Table 3. Forbidden gap of some solids
Material	$E_g$ (eV)
Cu2I2Se6	1.95
LiI	6.1